Experiment gives H5IO6 a melting point of 120 °C. Experiments find that S has a melting point of 114 °C.